Experimental results

In the laboratory, InP shows a breakdown field of 350 kV/cm.
In the laboratory, Ba0.15Sr0.35Bi0.25Na0.25TiO3 (ceramic) shows a breakdown field of 100 kV/cm.
According to lab measurements, In0.52Al0.48As (field at ionization coefficient 1e4 cm-1, 300 K) has a breakdown field of 520 kV/cm.
In the laboratory, Ba0.3Sr0.7TiO3 (ceramic) shows a breakdown field of 140 kV/cm.
In the laboratory, AlN (ceramic) shows a breakdown field of 200 kV/cm.
In the laboratory, Bi0.475Na0.475Sr0.05Ti0.95Zr0.05O3 (ceramic) shows a breakdown field of 230 kV/cm.
According to lab measurements, Bi0.39Na0.61Ti0.78Nb0.22O3 (ceramic, relaxor antiferroelectric) has a breakdown field of 390 kV/cm.
In the laboratory, Mg2Al4Si5O18 (ceramic, cordierite, substrate ceramic) shows a breakdown field of 150 kV/cm.
In the laboratory, Ba0.4Sr0.6TiO3 (ceramic) shows a breakdown field of 90 kV/cm.
According to lab measurements, K0.425Na0.425Sr0.15Nb0.85Ti0.15O3 (ceramic, relaxor ferroelectric bulk ceramic) has a breakdown field of 400 kV/cm.
According to lab measurements, Bi1.5Zn0.9Nb1.35Ta0.15O6.9 (film, cubic pyrochlore, at 10 kHz) has a breakdown field of 6100 kV/cm.
According to lab measurements, GaAs (semi-insulating) has a breakdown field of 350 kV/cm.
According to lab measurements, GaAs (donor-doped) has a breakdown field of 400 kV/cm.
According to lab measurements, CaTi0.6Zr0.4O3 (ceramic) has a breakdown field of 756 kV/cm.
In the laboratory, Al2O3 (typical substrate material) shows a breakdown field of 100 kV/cm.
In the laboratory, Pb0.97La0.02(Zr0.905Sn0.015Ti0.08)O3 (film, Mn-doped, before low-temperature poling, 298 K) shows a breakdown field of 1286 kV/cm.